| compound | linear thermal expansion coefficient [10⁻⁶/K], measured |
|---|---|
| Zn (commercially pure) | 31 |
| SiO2 (amorphous, Homosil fused silica, 299.65 K) | 0.495 |
| CdGeP2 (along a, 300 to 1030 K) | 8.9 |
| SrF2 (Fm-3m, fluorite, 300 K) | 18 |
| Fe (γ, 1650 K) | 23.3 |
| BaNdCo1.4Fe0.6O6 (double perovskite, oxygen-deficient (O6-delta), low-temperature range, 298 to 523 K) | 18.3 |
| ZrV2O7 (ceramic, 295 to 419 K) | 40.05 |
| Pr2(Ni0.75Cu0.25)0.95Ga0.05O4 (I4/mmm, K2NiF4 type, may include chemical expansion, along a, 298 to 1284 K) | 13.9 |
| Ge (100 K) | 2.2 |
| Al2O3 (α, in the basal plane, 200 to 273 K) | 3.75 |
| SiO2 (amorphous, fused silica, 273 to 473 K) | 0.57 |
| NiFe2O4 (spinel, mean value) | 10.8 |
| W2B5 (300 to 1300 K) | 7.8 |
| CaAl2O4 (monoclinic, 273 to 1073 K) | 6.5 |
| Ca2SiO4 (β, mean) | 14.4 |
| BeO (ceramic) | 5.9 |